Experiment gives Mg2Sn (Fm-3m, fluorite, highest measured value) a hole mobility of 263 cm²/(V s).